Q: What bond length has been measured for ZnP2 (red tetragonal, tP24, for Zn-P)?
A: 2.36 Å.